Experimental results

In the laboratory, K0.7Na0.3AlSi3O8 (I4/m, hollandite-I, isothermal, K' fixed at 4, 300 K) shows a bulk modulus of 214 GPa. In the laboratory, NH4Br (solid) shows a bulk modulus of 16.6 GPa. According to lab measurements, KCl0.205Br0.795 (adiabatic, 373 K) has a bulk modulus of 15.42 GPa. In the laboratory, MgSiO3 (orthorhombic perovskite) shows a bulk modulus of 245 GPa. In the laboratory, Si (experimental reference value) shows a bulk modulus of 99 GPa. In the laboratory, MgSiO3 (Pnma, GdFeO3-type perovskite, isothermal, from high-pressure compression) shows a bulk modulus of 254 GPa. According to lab measurements, HgS (powder, cinnabar, isothermal) has a bulk modulus of 19.4 GPa. In the laboratory, BaS (powder) shows a bulk modulus of 55.1 GPa. According to lab measurements, EuCu2Si2 (polycrystal, derived from Rayleigh wave modulus assuming bulk modulus = 2 c_R) has a bulk modulus of 108 GPa. In the laboratory, Ni (298 K) shows a bulk modulus of 185.35 GPa. In the laboratory, KPF6 shows a bulk modulus of 15 GPa. According to lab measurements, Al has a bulk modulus of 78 GPa. According to lab measurements, CaMgSi2O6 (C2/c, diopside, isothermal, 298 K) has a bulk modulus of 105.1 GPa. According to lab measurements, Ge (cubic) has a bulk modulus of 76 GPa. According to lab measurements, Na (Im-3m, bcc) has a bulk modulus of 6.3 GPa. According to lab measurements, NaAlSiO4 (Pnma, polycrystal, calcium ferrite type, third-order Birch-Murnaghan fit, K' refined) has a bulk modulus of 185 GPa. In the laboratory, Ge (from single-crystal stiffnesses, 298 K) shows a bulk modulus of 77.8 GPa. In the laboratory, Cr2GeC shows a bulk modulus of 165 GPa. According to lab measurements, BaFeSi4O10 (gillespite I (tetragonal), isothermal) has a bulk modulus of 62 GPa. According to lab measurements, Al (approximate value) has a bulk modulus of 75 GPa. According to lab measurements, PbF2 (Fm-3m, fluorite, adiabatic, 298 K) has a bulk modulus of 60.17 GPa. According to lab measurements, MnO (Fm-3m, rock salt, adiabatic, 303 K) has a bulk modulus of 158.6 GPa. According to lab measurements, SiO2 (P42/mnm, stishovite, adiabatic) has a bulk modulus of 305 GPa. According to lab measurements, Os (P63/mmc, hcp) has a bulk modulus of 418 GPa.